Experiments find that NaCl (Fm-3m, rock salt, isothermal, from single-crystal elastic constants, 293 K) has a bulk modulus of 22.79 GPa.
Experiment gives MgCu2 (Fd-3m, Voigt average from measured stiffnesses) a bulk modulus of 89.4 GPa.